Experimental results

compound, source, activation energy of diffusion [kcal/mol]
"Mg2SiO4 (forsterite, for O, along b)", experimental, 89
Mo (for N), experimental, 25.1
"SiO2 (amorphous, for Ar)", experimental, 32
"Zr (polycrystal, β, high-temperature term of two-exponential fit, for Mo, 1173 to 1908 K)", experimental, 68.55